| formula | unit cell, measured |
|---|---|
| KAlSi2O6 (I41/a, leucite) | a = 13 Å, c = 13.8 Å |
| Mg0.9046Co0.0954O (Fm-3m, powder, rock salt (MgO type), high-surface-area powder, outgassed at 1000 C, sealed in vacuo) | a = 4.217 Å |